Laboratory data

- CaSe: formation enthalpy (experimental) -368.4 kJ/mol